Measured properties

Sn (single crystal and polycrystal, for Co, 413 to 490 K) | experimental | activation energy of diffusion 92 kJ/mol
Cu2O (for In, 1073 to 1323 K) | experimental | activation energy of diffusion 140 kJ/mol
Pr (β, for La, 1073 to 1173 K) | experimental | activation energy of diffusion 108 kJ/mol
Ti (β, chemical diffusion, 0-10 at.% V, for V, 1173 to 1573 K) | experimental | activation energy of diffusion 173 kJ/mol
Zn (for Zn) | experimental | activation energy of diffusion 86 kJ/mol
Ni0.947W0.053 (polycrystal, for W, 1373 to 1568 K) | experimental | activation energy of diffusion 337 kJ/mol
Cu2O (oxygen pressure 0.1 Torr, for Cu, 1073 to 1323 K) | experimental | activation energy of diffusion 151 kJ/mol
Hf (polycrystal, α, host contains 3 wt.% Zr, for N, 823 to 1173 K) | experimental | activation energy of diffusion 242 kJ/mol